Measured properties

By experiment, one obtains for Si (donor, for As, 298 K) a defect level below the conduction band of 0.05 eV.
By experiment, one obtains for C (Fd-3m, film, diamond, donor, thermal activation energy, P-doped 8.9e16 cm-3, for P) a defect level below the conduction band of 0.57 eV.
Measurements on Ge (Fd-3m, diamond, donor, for P) yield a defect level below the conduction band of 0.013 eV.
By experiment, one obtains for GaN (donor, approximate, after 1 MeV electron irradiation, likely assignment, for N vacancy) a defect level below the conduction band of 0.06 eV.
Measurements on Si (irradiated bulk Si, for B interstitial-O interstitial pair) yield a defect level below the conduction band of 0.26 eV.
By experiment, one obtains for CdSe (deep donor, Cr2+(d4) ionisation, for Cr, 80 K) a defect level below the conduction band of 1.25 eV.
Measurements on Si (donor, interstitial Cr, (0/+), for Cr) yield a defect level below the conduction band of 0.222 eV.
Measurements on CdTe (double donor, n-type, possibly with an extrinsic impurity, for Cd interstitial) yield a defect level below the conduction band of 0.66 eV.
By experiment, one obtains for SiC (P63mc, 4H, donor, V4+/V5+, optical threshold peak, n-type sample, for V) a defect level below the conduction band of 1.73 eV.
Measurements on CdSe (donor, shallower of two levels, for Se vacancy) yield a defect level below the conduction band of 0.14 eV.
By experiment, one obtains for Si (acceptor, electron emission enthalpy, mean of nine samples, for Au) a defect level below the conduction band of 0.549 eV.
By experiment, one obtains for GaAs (F-43m, zincblende, donor, for Se) a defect level below the conduction band of 0.00587 eV.
By experiment, one obtains for SiC (P63mc, 6H, donor, optical ionisation energy, one of three inequivalent sites, for N) a defect level below the conduction band of 0.081 eV.
Measurements on Si (acceptor, electron-irradiated n-type crucible-grown Si, for A center (oxygen-vacancy)) yield a defect level below the conduction band of 0.18 eV.
Measurements on Si (acceptor, interstitial, for Zr) yield a defect level below the conduction band of 0.13 eV.
Measurements on SiC (P63mc, film, 6H, proposed assignment, one of the nonequivalent sites, N-doped epilayer, irradiated, for Si vacancy) yield a defect level below the conduction band of 0.62 eV.
Measurements on Si (acceptor, singly to doubly negative charge state, from Fermi level dependence of absorption bands, for divacancy) yield a defect level below the conduction band of 0.22 eV.
Measurements on Si (donor, 0/+, interstitial, for Cr) yield a defect level below the conduction band of 0.22 eV.
Measurements on Ge (apparent enthalpy, irradiated n-type, for A centre (vacancy-oxygen pair)) yield a defect level below the conduction band of 0.27 eV.
By experiment, one obtains for GaN (for Mg-N vacancy complex) a defect level below the conduction band of 0.44 eV.
Measurements on GaAs (acceptor, V3+/V2+, Ga site, for V) yield a defect level below the conduction band of 0.14 eV.
Measurements on GaP (donor binding a second electron, before lattice relaxation, for O) yield a defect level below the conduction band of 0.45 eV.
By experiment, one obtains for C (Fd-3m, diamond, donor, deuterated boron-doped diamond, for deuterium-related shallow donor) a defect level below the conduction band of 0.34 eV.
By experiment, one obtains for Si (electron trap, for Fe-V-P complex (Fe, vacancy, phosphorus)) a defect level below the conduction band of 0.199 eV.